Measured properties

[experimental] KBr (film, visible): refractive index = 1.59